Experiment gives Cr2O3 (crystalline phase) an optical gap of 3.3 eV.